## Na2Si2O5 (SOL-A, 298 K)
Experimental results
formation enthalpy: -590.36 kcal/mol